Researchers measured P2O5 (at 589 nm, orthorhombic, metastable phase, middle principal value) and found that its refractive index is 1.578. When NH4ClO4 (at 589 nm, orthorhombic, middle principal value) is measured, the refractive index is 1.4833. When Ba0.7Sr0.3TiO3 (film, at 400 nm, on MgO-buffered Si) is measured, the refractive index is 2.2375. When Na0.25K0.51Mg2.98Ca0.99Fe1.20Al7.25Si27.50O72(H2O)23.12 (at 589 nm, ferrierite, natural sample, analysed composition, middle principal value) is measured, the refractive index is 1.489. When Ti (at 4762 nm) is measured, the refractive index is 5.5. When UO4(H2O)2 (Immm, at 589 nm, metastudtite, middle principal value) is measured, the refractive index is 1.658. When MgO (mean over 0.35-7.0 um transparency range) is measured, the refractive index is 1.7. Researchers measured Ca(IO3)2(H2O) (P21/c, at 589 nm, brüggenite, least principal value) and found that its refractive index is 1.773. Researchers measured PbO (at 589 nm, greatest principal value) and found that its refractive index is 2.71. Researchers measured Na8Al6Si6O24(SO4) (at 589 nm, nosean, natural mineral) and found that its refractive index is 1.495. When CaTiZr3O9 (at 589 nm, calzirtite, tetragonal) is measured, the refractive index is 2.23. When CsBr (at 2000 nm, 300 K) is measured, the refractive index is 1.6706. Researchers measured PbSeO4 (at 589 nm, kerstenite, greatest principal value) and found that its refractive index is 1.98. Researchers measured Al4Si4O10(OH)8 (at 589 nm, kaolinite, single listed value for anisotropic crystal) and found that its refractive index is 1.56. When GaAs (F-43m, at 600 nm, zincblende) is measured, the refractive index is 3.88. When LiNb0.19Ta0.81O3 (at 632.8 nm, in the basal plane, 293 K) is measured, the refractive index is 2.1954. Researchers measured ZnSe (polycrystal, at 500 nm) and found that its refractive index is 2.7178. Researchers measured CaCu3Ti4O12 (film, at 532 nm) and found that its refractive index is 2.85. When Si (amorphous, at 619.9 nm) is measured, the refractive index is 4.23. When CaTiO3 (Pnma, at 589 nm, perovskite, middle principal value) is measured, the refractive index is 2.34. When SnO2 (P42/mnm, rutile, tetragonal) is measured, the refractive index is 1.9968. Researchers measured InF3 (at 589 nm, in the basal plane) and found that its refractive index is 1.449. Researchers measured KF (Fm-3m, n infinity, electronic long-wavelength limit) and found that its refractive index is 1.357. Researchers measured Tm2O3 (at 589 nm, B-type) and found that its refractive index is 2.015. When NaAlSi2O6 (at 589 nm, jadeite, natural jade, greatest principal value) is measured, the refractive index is 1.67. Researchers measured TiO2 (P42/mnm, at 1000 nm, rutile, in the basal plane) and found that its refractive index is 2.5. When CaSn(SiO3)3(H2O)2 (at 589 nm, stokesite, greatest principal value) is measured, the refractive index is 1.619. Researchers measured CaMg(SiO3)2 (at 589 nm, diopside, natural gem material, some Fe replacing Mg, greatest principal value) and found that its refractive index is 1.701. When Pb5(VO4)3Cl (at 589 nm, apatite, along c) is measured, the refractive index is 2.35. When Al2O3 (corundum, white sapphire) is measured, the refractive index is 1.768. When MgO (n_infinity, electronic long-wavelength limit) is measured, the refractive index is 1.72. Researchers measured LaF3 (at 546.1 nm, along c) and found that its refractive index is 1.6022.